| Crystal | Band gap (eV) |
|---|---|
| Ir₃La | 0 |
| Ti₃Ir | 0 |